Values from experiment

Task: give the experimental result for KFeSi3O8 (orthoclase, high-temperature branch above the conductivity kink, for K, 873 to 1073 K).
Answer: activation energy of ionic conduction 0.87 eV

Q: What activation energy of ionic conduction has been measured for La2O3 (lower temperature range, probably extrinsic, 973 to 1273 K)?
A: 1.5 eV.

Task: give the experimental result for AgCl (cation vacancy contribution, for Ag, 433 to 653 K).
Answer: activation energy of ionic conduction 0.99 eV

Task: give the experimental result for AgAl11O17 (β-Al2O3, Ag-rich, Ag1+xAl11O17, for Ag, in the basal plane, 298 to 923 K).
Answer: activation energy of ionic conduction 0.17 eV

Task: give the experimental result for Ag2SO4 (powder, β, pressed powder, 473 to 683 K).
Answer: activation energy of ionic conduction 0.42 eV

Task: give the experimental result for Li6Zr2O7 (for Li).
Answer: activation energy of ionic conduction 0.95 eV

Task: give the experimental result for KAl11O17 (β-alumina, for K).
Answer: activation energy of ionic conduction 0.28 eV

Task: give the experimental result for (ZrO2)0.92(Y2O3)0.08 (ceramic, cubic, bulk (grain interior) contribution, for O).
Answer: activation energy of ionic conduction 1 eV

Q: What activation energy of ionic conduction has been measured for LiBr (intrinsic, high-temperature range, 623 to 773 K)?
A: 1.2 eV.

Q: What activation energy of ionic conduction has been measured for AgBr (523 to 618 K)?
A: 0.89 eV.

Task: give the experimental result for (Bi2O3)0.75(Y2O3)0.25 (for O).
Answer: activation energy of ionic conduction 0.6 eV

Q: What activation energy of ionic conduction has been measured for KH2PO4 (extrinsic, CrO4-doped, below 180 C, for H)?
A: 0.54 eV.

Q: What activation energy of ionic conduction has been measured for LiBr (extrinsic, low-temperature range)?
A: 0.31 eV.

Q: What activation energy of ionic conduction has been measured for NH4I (powder, 273 to 403 K)?
A: 1.2 eV.

Task: give the experimental result for LiCl (extrinsic, low-temperature range).
Answer: activation energy of ionic conduction 0.41 eV

Q: What activation energy of ionic conduction has been measured for Ce0.9Nd0.1O1.95 (ceramic, approximate, grain interior, same value given for 10 and 20 mol% Nd, for O, 723 to 973 K)?
A: 0.7 eV.